- Cu0.706Zn0.294 (polycrystal, 30 wt% Zn, after ECAP 2 passes): unit cell (experimental) a = 3.676 Å
- VC (Fm-3m, NaCl type, stoichiometric composition): unit cell (experimental) a = 4.168 Å
- SnS2 (hexagonal, halogen-free vapor transport, slightly sulfur deficient): unit cell (experimental) a = 3.651 Å, c = 5.904 Å
- RuPS (arsenopyrite type, 298 K): unit cell (experimental) c = 5.81 Å
- La1.2Sr1.5Ca0.3Mn1.99Cu0.01O7 (I4/mmm, ceramic, Sr3Ti2O7 type, 298 K): unit cell (experimental) a = 3.866 Å, c = 19.972 Å
- AgSbS2 (Fm-3m, disordered NaCl type, 298 K): unit cell (experimental) a = 5.647 Å
- Be3N2 (Ia-3, D5_3 (bixbyite type)): unit cell (experimental) a = 8.13 Å
- Pr2Zr2O7 (Fd-3m, pyrochlore): unit cell (experimental) a = 10.701 Å
- PdSbSe (P213, milotaite, cubic): unit cell (experimental) a = 6.318 Å
- Ca3(AsO4)2(H2O)11 (phaunouxite): unit cell (experimental) a = 12.563 Å, b = 12.181 Å, c = 6.205 Å
- PrSI (R-3m, SmSI type): unit cell (experimental) a = 4.63 Å, c = 32.75 Å
- Cu2Sb (P4/nmm, γ (C38)): unit cell (experimental) a = 3.97 Å, c = 6.07 Å
- LaNb8O14: unit cell (experimental) a = 9.194 Å, b = 10.337 Å, c = 5.962 Å
- YbP5O14 (type II): unit cell (experimental) a = 12.84 Å, b = 12.72 Å, c = 12.37 Å
- Na7Th6F31 (R-3, rhombohedral, hexagonal axes): unit cell (experimental) a = 14.96 Å, c = 9.912 Å
- LuFeZn9O12 (R-3m, (1,9)-type): unit cell (experimental) a = 3.297 Å, c = 87.84 Å
- UOCl (tP6): unit cell (experimental) a = 4 Å
- Cs5(NH2)4N3 (P4/mnc): unit cell (experimental) a = 8.918 Å, c = 8.807 Å
- BaCo0.8Zn0.8Ti1.6Fe8.8O19 (P63/mmc, polycrystal, M-type hexaferrite (magnetoplumbite)): unit cell (experimental) a = 5.863 Å, c = 23.311 Å
- CeNi2 (cF24): unit cell (experimental) a = 7.2 Å
- CsH (cF8): unit cell (experimental) a = 6.39 Å
- Cr2B (I4/mcm, Fe2B type): unit cell (experimental) a = 5.18 Å, c = 4.31 Å
- PrB6 (Pm-3m, D2_1 (CaB6 type)): unit cell (experimental) a = 4.12 Å
- Ca10(PO4)5.99(CO3)0.86(OH)0.26O0.02 (apatite): unit cell (experimental) a = 9.544 Å, c = 6.859 Å